Table 4. Band gap of some solids
Material	E_g (eV)
antimony sulphoiodide (SbSI)	1.84
Ca5In2Sb6	0.64